Measured properties

Q: What density has been measured for Hg2P2Se6 (monoclinic, calculated from X-ray cell)?
A: 6.2 g/cm³.

Q: What density has been measured for CuCl2(H2O)2 (orthorhombic)?
A: 2.51 g/cm³.

Task: give the experimental result for ThPO4(H2O) (P6222, grayite, calculated from X-ray cell).
Answer: density 6.41 g/cm³

Task: give the experimental result for Hg6Si2O7 (edgarbaileyite, calculated from cell data).
Answer: density 9.11 g/cm³

Q: What density has been measured for Al2O3 (white fused alumina, 99.5% Al2O3)?
A: 3.97 g/cm³.

Task: give the experimental result for AgBr.
Answer: density 6.49 g/cm³

Task: give the experimental result for Al2O3 (ceramic, hot pressed, essentially pure, typical tool material).
Answer: density 4 g/cm³

Task: give the experimental result for FeSe2 (Pnnm, ferroselite, calculated from unit cell).
Answer: density 7.07 g/cm³

Task: give the experimental result for K2PtI6 (cubic).
Answer: density 4.96 g/cm³

Q: What density has been measured for H2O (Cmc21, ice XI)?
A: 0.934 g/cm³.

Task: give the experimental result for P3N3Cl6 (orthorhombic).
Answer: density 1.98 g/cm³

Task: give the experimental result for RuAl2.
Answer: density 6.206 g/cm³

Task: give the experimental result for CaMgSi2O6 (diopside, typical natural mineral).
Answer: density 3.29 g/cm³

Task: give the experimental result for Fe0.496Ni0.504.
Answer: density 8.256 g/cm³

Q: What density has been measured for Ca2SiO3(OH)2 (hillebrandite, listed as specific gravity)?
A: 2.69 g/cm³.

Q: What density has been measured for Pb9Sb10S23ClO0.5 (pillaite, calculated from X-ray cell)?
A: 5.87 g/cm³.

Task: give the experimental result for B4C (ceramic, 99.9% dense).
Answer: density 2.52 g/cm³

Task: give the experimental result for TiSi (orthorhombic, theoretical density).
Answer: density 4.32 g/cm³

Task: give the experimental result for MnBr2 (specific gravity 25/4 C, 298 K).
Answer: density 4.385 g/cm³

Task: give the experimental result for ZnGeAs2 (I-42d, chalcopyrite).
Answer: density 5.32 g/cm³

Task: give the experimental result for Al2SiO4F2 (topaz, 298 K).
Answer: density 3.52 g/cm³

Q: What density has been measured for Ga(OH)3?
A: 3.8 g/cm³.

Q: What density has been measured for PbFCl (P4/nmm, matlockite, calculated from measured cell)?
A: 7.16 g/cm³.

Task: give the experimental result for Fe (commercial purity, typical value, 298 K).
Answer: density 7.86 g/cm³